Experimental results

Measurements on SiC (F-43m, 3C, indirect, optical absorption, 4 K) yield a band gap of 2.42 eV.
By experiment, one obtains for ZrO2 (298 K) a band gap of 6.0 eV.
Measurements on SiC (F-43m, 3C, 77 K) yield a band gap of 2.43 eV.
By experiment, one obtains for HgS (trigonal) a band gap of 2.3 eV.
Measurements on GaN (F-43m, zincblende, 0 K) yield a band gap of 3.28 eV.
Measurements on CdSb (indirect, less perfect crystal, infrared absorption edge) yield a band gap of 0.43 eV.
Measurements on GeS (Pnma, orthorhombic, direct) yield a band gap of 1.65 eV.
Measurements on C (Fd-3m, diamond cubic, 0 K) yield a band gap of 5.4 eV.
By experiment, one obtains for GaAs (free exciton gap plus 3.8 meV exciton binding energy, reflectivity, 1.8 K) a band gap of 1.52 eV.
Measurements on MoSe2 (layer-type structure) yield a band gap of 1.1 eV.
By experiment, one obtains for VO2 (monoclinic, semiconducting phase below 67 C) a band gap of 0.7 eV.
By experiment, one obtains for GaSb (F-43m, zincblende) a band gap of 0.67 eV.
Measurements on InAs0.32P0.68 (film) yield a band gap of 0.96 eV.
By experiment, one obtains for EuO (occupied 4f7 level to conduction band, approximate, photoemission) a band gap of 1.1 eV.
By experiment, one obtains for GaTlSnS4 (α, monoclinic) a band gap of 2.49 eV.
By experiment, one obtains for CdSe (hexagonal, 298 K) a band gap of 1.73 eV.
Measurements on SnO2 yield a band gap of 3.9 eV.
By experiment, one obtains for FeAs2 (Pnnm, marcasite/loellingite type, thermal gap, from slope Eg/2kT, resistivity vs temperature, 300 to 550 K) a band gap of 0.2 eV.
Measurements on PbSe (Fm-3m, rock-salt, low temperature) yield a band gap of 0.17 eV.
By experiment, one obtains for CeOs4Sb12 (filled skutterudite, NMR) a band gap of 0.03 eV.
Measurements on BaGa2GeS6 (trigonal) yield a band gap of 3.23 eV.
Measurements on GaAs (0 K) yield a band gap of 1.52 eV.
By experiment, one obtains for ZnSb (lightly doped, 300 K) a band gap of 0.5 eV.
By experiment, one obtains for CdTe (film, cubic, electrodeposited, after heat treatment, approximate, 298 K) a band gap of 1.45 eV.